Reported measurements

| composition | zone-centre TO phonon [cm⁻¹], experimental |
|---|---|
| ZnS (hexagonal, E1 and A1) | 273 |
| GaN (wurtzite, A1, extrapolated to 0 K, 0 K) | 534 |
| SiC (film, β, zincblende) | 797 |
| CaO | 311 |
| BeO (P63mc, wurtzite, A1) | 678 |
| NaF | 248 |
| RbBr | 88 |
| MgO (from oscillator fit to reflectance, 295 K) | 401 |
| CuCl | 156 |
| SrF2 (Fm-3m, fluorite, 298 K) | 223 |
| LiF (Fm-3m, NaCl type) | 306 |
| CdS (wurtzite, A1, 77 K) | 234.7 |
| TlBr (table mostly at 300 K) | 43 |
| ZnS0.06Se0.94 (S-like (ZnS-like) mode of two-mode mixed crystal) | 293 |
| CsI (table mostly at 300 K) | 63.7 |
| C (Fd-3m, film, diamond, boron-doped microcrystalline film, approximate, 298 K) | 1332 |
| CdS0.54Se0.46 (A1, lower of two modes, along c) | 174 |
| SiC (P63mc, α, wurtzite, A1) | 788 |
| Si (synthetic Si, first-order Raman mode) | 520.72 |
| Si (diamond) | 520 |
| AlN (P63mc, wurtzite, A1, unstrained) | 608.5 |
| GaAs (300 K) | 269 |
| C (Fd-3m, diamond, stress-free, 298 K) | 1332 |
| Hg0.8Cd0.2Te (F-43m, zincblende, lower of two TO modes, 77 K) | 120 |